Experimental results

composition & method & Néel temperature [K] \\
\hline
Sm0.5Ca0.5MnO3 (Pnma, polycrystal, bulk sample, CE-type ordering, charge ordered below 270 K) & experiment & 170 \\
Mn3GaN & experiment & 290 \\
Co3O4 (Fd-3m, spinel) & experiment & 30 \\
Sr11La3Cu24O41 & experiment & 1.6 \\
CePt3Si (P4mm, tetragonal) & experiment & 2.2 \\
Nd & experiment & 19.2 \\
Fe (fcc) & experiment & 67 \\
EuFeO3 (orthoferrite, canted antiferromagnet, printed as Tc) & experiment & 664 \\
NH4MnCl3 & experiment & 100 \\
Na0.7FePO4 (Pnma, powder, olivine) & experiment & 61 \\
LuMnO3 (hexagonal YMnO3 type) & experiment & 91 \\
NdBa2Cu3O6.13 (powder, Nd sublattice ordering, Cu also ordered) & experiment & 1.75 \\
MnO2 (β, rutile) & experiment & 84 \\
CePdGa (Pnma, TiNiSi type) & experiment & 1.7 \\
Ni0.9Cu0.1S2 (TN1, onset of M1 order) & experiment & 85 \\
Dy2TiO5 & experiment & 1.55 \\